According to lab measurements, Pb(Hf0.53Ti0.47)O3 (ceramic, perovskite, low-density ceramic near morphotropic phase boundary) has a static permittivity of 800.
According to lab measurements, BaTiO3 (tetragonal, dc, along c) has a static permittivity of 135.
In the laboratory, TiO2 (rutile, at 100 MHz, in the basal plane, 298 K) shows a static permittivity of 86.
According to lab measurements, BaTiO3 (tetragonal, small-signal, approximate, in the basal plane, 298 K) has a static permittivity of 5000.
In the laboratory, NaCl shows a static permittivity of 5.45.
In the laboratory, LiTaO3 (pyroelectric material, listed for 100 C operation) shows a static permittivity of 54.
In the laboratory, Sr2Ce2Ti5O16 (ceramic, at microwave (GHz) frequency) shows a static permittivity of 113.
In the laboratory, NaCl (rock-salt) shows a static permittivity of 5.62.
According to lab measurements, Zn1.8Ti0.16Zr0.64Fe0.4O4 (β) has a static permittivity of 31.
In the laboratory, SiO2 (amorphous, fused silica, 50 Hz to 100 MHz, 293 to 423 K) shows a static permittivity of 3.8.
According to lab measurements, SiO2 (amorphous, quartz glass, at 1 MHz, 293 K) has a static permittivity of 3.8.
According to lab measurements, ZnO (P63mc, wurtzite, along c) has a static permittivity of 8.49.
According to lab measurements, RbHSO4 (eps33, at 100 kHz, along c, 298 K) has a static permittivity of 10.
According to lab measurements, KBr (Fm-3m, NaCl structure) has a static permittivity of 4.78.
In the laboratory, Pb0.98Sr0.02ZrO3 (ceramic, orthorhombic perovskite, approximate) shows a static permittivity of 103.
In the laboratory, KMg3AlSi3O10(OH)2 (phlogopite, at 22 GHz, natural mineral) shows a static permittivity of 8.27.